Reported measurements

| compound | unit cell, lab-measured |
|---|---|
| LaMn4Al8 (I4/mmm, ThMn12 type) | a = 9.02 Å, c = 5.16 Å |
| Sb2AsS2 (pääkkönenite) | a = 5.372 Å, b = 3.975 Å, c = 11.41 Å |
| Al6Re (orthorhombic) | a = 6.59 Å, b = 7.61 Å, c = 9.02 Å |
| GdSi (FeB type) | a = 8 Å, b = 3.85 Å, c = 5.73 Å |
| ZnGa2Se4 (defect chalcopyrite structure uncertain, 298 K) | a = 5.496 Å, c = 10.99 Å |
| InAlCdO4 (R-3m, (1,1)-type) | a = 3.321 Å |
| CaGa2S4 (orthorhombic) | a = 20.09 Å, b = 20.09 Å, c = 12.1 Å |
| KAlSi3O8 (I4/m, hollandite, high-pressure form) | a = 9.38 Å, c = 2.74 Å |
| Ni2AlSi (P213, FeSi type (B20)) | a = 4.56 Å |
| K5Hg7 (K5Hg7 type, orthorhombic) | a = 10.06 Å, b = 19.45 Å, c = 8.34 Å |
| Na2SbF5 (approximate value) | a = 8.1 Å, b = 5.4 Å, c = 11.2 Å |
| Ba14AlSb11 (tetragonal, 298 K) | a = 18.36 Å, c = 24.15 Å |
| BaPbO3 (cubic perovskite) | a = 4.262 Å |
| YBa4Cu3O9 (tetragonal; oxygen-deficient O(9-x)) | a = 8.069 Å, c = 4.034 Å |
| TbCl3(H2O)6 (298 K) | c = 7.89 Å |
| TiPt (α, B19) | a = 4.55 Å |